Experimental results

BaTiO3 (grown by top-seeded solution growth) by measurement -> ferroelectric Curie temperature 130 °C
PbYb0.25Nb0.25Ti0.5O3 (perovskite, near morphotropic phase boundary, composition approximate) by measurement -> ferroelectric Curie temperature 360 °C
LiNbO3 (corundum) by measurement -> ferroelectric Curie temperature 1150 °C
PbTiO3 (film, polycrystalline layer) by measurement -> ferroelectric Curie temperature 470 °C